Measured properties

- CdCl2: melting point (measured) 842 K
- Pa: melting point (measured) 1850 K
- GaAs (F-43m, sphalerite): melting point (measured) 1510 K
- W2C (hexagonal, approximate, congruent): melting point (measured) 3050 K
- Bi (temperature on IPTS-68 scale): melting point (measured) 545 K
- Mn (δ): melting point (measured) 1530 K
- Cu2GeTe3 (melting or peritectic decomposition): melting point (measured) 765 K
- ZrF4 (β): melting point (measured) 1200 K
- LaGe (orthorhombic): melting point (measured) 1630 K
- GeSe (Pnma, orthorhombic): melting point (measured) 943 K
- SrTiO3: melting point (measured) 2360 K
- MnBr2: melting point (measured) 971 K
- Na2O (γ-cubic): melting point (measured) 1400 K
- TlCl3: melting point (measured) 428 K
- Fe2SiO4: melting point (measured) 1470 K
- La2O3: melting point (measured) 2590 K